Measurements on PbS (Pb excess 1e18 per cm3, for Pb, 773 to 1073 K) yield a diffusion prefactor D0 of 8.6e-05 cm²/s. By experiment, one obtains for Nb0.949Zr0.051 (for Nb) a diffusion prefactor D0 of 63 cm²/s. By experiment, one obtains for KBr (infinite dilution, for Tl, 793 to 973 K) a diffusion prefactor D0 of 4.1e-05 cm²/s. By experiment, one obtains for Si (annealed in N2, for P, 1083 to 1373 K) a diffusion prefactor D0 of 0.0008 cm²/s. By experiment, one obtains for Nb (for N, 633 to 933 K) a diffusion prefactor D0 of 0.098 cm²/s. By experiment, one obtains for Cr0.215Fe0.452Ni0.333 (polycrystal, for Fe, 1286 to 1536 K) a diffusion prefactor D0 of 4.8 cm²/s. Measurements on Al0.45Li0.50In0.05 (for Li, 300 to 353 K) yield a diffusion prefactor D0 of 9.26e-06 cm²/s. By experiment, one obtains for MgAl2O4 (for Cr, 1673 to 1923 K) a diffusion prefactor D0 of 0.025 cm²/s. By experiment, one obtains for As2Se3 (amorphous, range extends above glass softening temperature, for Au, 423 to 483 K) a diffusion prefactor D0 of 6 cm²/s. Measurements on Fe (Fm-3m, γ (fcc), <0.04 wt% B, for B, 1223 to 1573 K) yield a diffusion prefactor D0 of 0.002 cm²/s. By experiment, one obtains for Ti0.82Cr0.18 (for Cr, 1173 to 1473 K) a diffusion prefactor D0 of 0.09 cm²/s. Measurements on Cu (α, chemical diffusion, 0-15 at% Be, for Be, 823 to 1157 K) yield a diffusion prefactor D0 of 0.19 cm²/s. Measurements on Si (for H, 673 to 773 K) yield a diffusion prefactor D0 of 4.2e-05 cm²/s. By experiment, one obtains for Ge (for Sn) a diffusion prefactor D0 of 840 cm²/s. Measurements on ZrSiO4 (I41/amd, zircon, radiogenic 4He, various natural zircons, for He) yield a diffusion prefactor D0 of 0.46 cm²/s. Measurements on Ag0.92Au0.08 (110mAg tracer, for Ag, 927 to 1218 K) yield a diffusion prefactor D0 of 0.52 cm²/s. By experiment, one obtains for Si (interstitial Fe+, intrinsic Si, for Fe, 273 to 1343 K) a diffusion prefactor D0 of 0.0011 cm²/s. Measurements on Zr (β, high-energy term of two-exponential fit, for Nb, 1155 to 2031 K) yield a diffusion prefactor D0 of 0.26 cm²/s. By experiment, one obtains for NaCl (for Cs, 869 to 971 K) a diffusion prefactor D0 of 1.6 cm²/s. Measurements on Mo (for Ta, 2098 to 2449 K) yield a diffusion prefactor D0 of 1.9 cm²/s. Measurements on Si (intrinsic, inert ambient, for As) yield a diffusion prefactor D0 of 13 cm²/s. Measurements on Si (for Bi, 1373 to 1623 K) yield a diffusion prefactor D0 of 1000 cm²/s. By experiment, one obtains for Co (for Co) a diffusion prefactor D0 of 0.37 cm²/s. By experiment, one obtains for Au (for Co, 1030 to 1335 K) a diffusion prefactor D0 of 0.25 cm²/s. Measurements on Ni (for H, 358 to 438 K) yield a diffusion prefactor D0 of 0.002 cm²/s. Measurements on Fe (Im-3m, α (bcc), for Fe, 973 to 1023 K) yield a diffusion prefactor D0 of 0.5 cm²/s. Measurements on Ti (β, chemical diffusion, 0-10 at% V, for V, 1173 to 1573 K) yield a diffusion prefactor D0 of 0.013 cm²/s. By experiment, one obtains for Au0.5Ni0.5 (for Au, 1078 to 1213 K) a diffusion prefactor D0 of 0.09 cm²/s. By experiment, one obtains for Ge (for Sb) a diffusion prefactor D0 of 12 cm²/s. By experiment, one obtains for CdS (for Cu, 673 to 1023 K) a diffusion prefactor D0 of 0.0016 cm²/s. By experiment, one obtains for CuAl2 (film, θ, from interdiffusion in Cu-Al thin-film double layers, for Al, 433 to 523 K) a diffusion prefactor D0 of 0.4 cm²/s. By experiment, one obtains for Ti0.6V0.4 (polycrystal, for U, 1173 to 1673 K) a diffusion prefactor D0 of 0.12 cm²/s.